Researchers measured TiBr3 (298 K) and found that its standard entropy is 176.6 J/(mol K).

Researchers measured (UO2)2As2O7 (298.15 K) and found that its standard entropy is 307 J/(mol K).

When CuCl (298 K) is measured, the standard entropy is 84 J/(mol K).

When Fe2SiO4 (Fd-3m, γ, spinel, evaluated from phase equilibrium and calorimetric data, 298 K) is measured, the standard entropy is 141.03 J/(mol K).

When CoAl2O4 (cubic, 298 K) is measured, the standard entropy is 99.6 J/(mol K).

Researchers measured TiF4 (amorphous) and found that its standard entropy is 134 J/(mol K).

Researchers measured Bi2S3 (orthorhombic) and found that its standard entropy is 200 J/(mol K).

When Sb (298 K) is measured, the standard entropy is 45.5 J/(mol K).

When CuInSe2 (298 K) is measured, the standard entropy is 163 J/(mol K).

Researchers measured LiAlSiO4 (β-eucryptite, 298 K) and found that its standard entropy is 104 J/(mol K).

When Ti (298.15 K) is measured, the standard entropy is 30.54 J/(mol K).

When As (gray, 298 K) is measured, the standard entropy is 35.1 J/(mol K).

Researchers measured Na2S2O3(H2O)5 (298 K) and found that its standard entropy is 372 J/(mol K).

When Re (298 K) is measured, the standard entropy is 37 J/(mol K).

When P (white (P4), 298.15 K) is measured, the standard entropy is 41.07 J/(mol K).

When CsCl (298 K) is measured, the standard entropy is 100.1 J/(mol K).